Laboratory data

ZnTe (film, electrodeposited, annealed to single phase, direct, UV-VIS absorption) | experimental | optical gap 2.1 eV
AgGaGe4Se10 (300 K) | experimental | optical gap 2.2 eV
LiNbO3 (film, laser-deposited in vacuum, annealed at 400 C in oxygen, optical absorption, 298 K) | experimental | optical gap 3.5 eV
NaTaO3 (powder, UV-vis-NIR spectroscopy) | experimental | optical gap 4.0 eV